Reported measurements

Al2O3 (1273 K) was studied experimentally, and its linear thermal expansion coefficient equals 9.6 10⁻⁶/K.
Co (cubic, 690 K) was studied experimentally, and its linear thermal expansion coefficient equals 14.2 10⁻⁶/K.
As measured, SiC (ceramic, sintered, coarse-grained, 0.5-0.6% porosity, 293 to 773 K) is found to have a linear thermal expansion coefficient of 4 10⁻⁶/K.
MoSi2 (tetragonal, in the basal plane, 293 to 1073 K) was studied experimentally, and its linear thermal expansion coefficient equals 7.8 10⁻⁶/K.
YCa4O(BO3)3 (along b, 293 to 473 K) was studied experimentally, and its linear thermal expansion coefficient equals 5.18 10⁻⁶/K.
As measured, Mg2TiO4 (298 to 1273 K) is found to have a linear thermal expansion coefficient of 10.97 10⁻⁶/K.
As measured, ZnSe (F-43m, zincblende, nominal 20-1000 C mean, from bond distances, 293 to 1273 K) is found to have a linear thermal expansion coefficient of 9 10⁻⁶/K.
As measured, BaTiO3 (perovskite, 300 to 700 K) is found to have a linear thermal expansion coefficient of 10 10⁻⁶/K.
As measured, NaCN (Fm-3m, cubic, NaCl type (NaCN I), 293 K) is found to have a linear thermal expansion coefficient of 58 10⁻⁶/K.
SiO2 (α-cristobalite, 293 to 373 K) was studied experimentally, and its linear thermal expansion coefficient equals 12.5 10⁻⁶/K.
Ga (averaged over directions, 200 K) was studied experimentally, and its linear thermal expansion coefficient equals 18.8 10⁻⁶/K.
As measured, ZrW2O8 (ceramic, cubic, average across the structural transition, 291 to 991 K) is found to have a linear thermal expansion coefficient of -5.57 10⁻⁶/K.
As measured, KCl (75 K) is found to have a linear thermal expansion coefficient of 20.7 10⁻⁶/K.
Ni (fcc, 273 to 373 K) was studied experimentally, and its linear thermal expansion coefficient equals 13.3 10⁻⁶/K.
Ga2Se3 (monoclinic) was studied experimentally, and its linear thermal expansion coefficient equals 8.9 10⁻⁶/K.
Sn (white, 298 K) was studied experimentally, and its linear thermal expansion coefficient equals 22 10⁻⁶/K.
CaAl2Si2O8 (anorthite) was studied experimentally, and its linear thermal expansion coefficient equals 4.82 10⁻⁶/K.
As measured, In (I4/mmm, body-centered tetragonal, in the basal plane) is found to have a linear thermal expansion coefficient of 50 10⁻⁶/K.
As measured, GeTe (along [111]) is found to have a linear thermal expansion coefficient of 10.5 10⁻⁶/K.
CsF was studied experimentally, and its linear thermal expansion coefficient equals 31.7 10⁻⁶/K.
Fe (bcc, 293 to 373 K) was studied experimentally, and its linear thermal expansion coefficient equals 11.7 10⁻⁶/K.
As measured, LaS (300 K) is found to have a linear thermal expansion coefficient of 11.6 10⁻⁶/K.
As measured, BeAl2O4 (chrysoberyl, along principal axis 2 of 3) is found to have a linear thermal expansion coefficient of 6 10⁻⁶/K.
Cd (in the basal plane, 83 to 291 K) was studied experimentally, and its linear thermal expansion coefficient equals 18.5 10⁻⁶/K.